Values from experiment

## Fe (Im-3m, polycrystal, bcc, random crystal orientations)
Measured results
Young's modulus: 207 GPa

## AlCrSiTiVN5 (film, nominal equimolar metals)
Measured results
Young's modulus: 300 GPa

## MgO (ceramic, 298 K)
Measured results
Young's modulus: 310 GPa

## Zn (293 K)
Measured results
Young's modulus: 108 GPa

## CaCO3 (calcite)
Measured results
Young's modulus: 83 GPa

## Ag (annealed)
Measured results
Young's modulus: 81 GPa

## Gd3Sc2Ga3O12 (Nd-doped)
Measured results
Young's modulus: 210 GPa

## Cu (Fm-3m, polycrystal, fcc, annealed, 99.9% commercial purity)
Measured results
Young's modulus: 118 GPa

## BeO (ceramic, hexagonal, 293 K)
Measured results
Young's modulus: 390 GPa

## Co (hcp, derived from single-crystal elastic constants, in the basal plane)
Measured results
Young's modulus: 211 GPa

## Si3N4 (1673 K)
Measured results
Young's modulus: 312 GPa

## Si (Fd-3m, diamond, along [100])
Measured results
Young's modulus: 130 GPa

## Si (bulk, along [110])
Measured results
Young's modulus: 170 GPa

## B4C (whiskers)
Measured results
Young's modulus: 490 GPa

## Ca10(PO4)6(OH)2 (P63/m, film, hydroxyapatite, RF-sputtered 500-800 nm film on rough Ti, Ca/P 1.79, (002) texture, 2.5 mN load)
Measured results
Young's modulus: 147 GPa

## NaCl
Measured results
Young's modulus: 41 GPa

## In (film, evaporated film)
Measured results
Young's modulus: 11 GPa

## Au (Fm-3m, fcc)
Measured results
Young's modulus: 78 GPa

## SiC (ceramic, hot-pressed, mean over range, 300 to 1260 K)
Measured results
Young's modulus: 450 GPa

## Al87Fe7.7Gd5.3 (amorphous)
Measured results
Young's modulus: 51 GPa

## Ti50Cu50 (amorphous)
Measured results
Young's modulus: 98 GPa

## NH4H2PO4
Measured results
Young's modulus: 29 GPa

## SiO2 (amorphous, fused silica)
Measured results
Young's modulus: 73 GPa

## B4C (whisker, representative value)
Measured results
Young's modulus: 483 GPa

## Cu0.71Zn0.29 (polycrystal, 70Cu-30Zn brass, quarter-hard)
Measured results
Young's modulus: 110 GPa

## Al2O3 (ceramic, sintered alumina, rods about 1.5 mm diameter, 873 K)
Measured results
Young's modulus: 353 GPa

## BaTiO3 (Y33 component, along c)
Measured results
Young's modulus: 67 GPa

## Bi2S2.52Se0.29Cl0.19 (polycrystal, 298 K)
Measured results
Young's modulus: 44 GPa

## TiC
Measured results
Young's modulus: 470 GPa

## Ni (film, electroplated film on Si, nanoindentation, 298 K)
Measured results
Young's modulus: 202 GPa

## W (polycrystal, rough value)
Measured results
Young's modulus: 400 GPa

## TiC (film, approximate, sputtered coating)
Measured results
Young's modulus: 500 GPa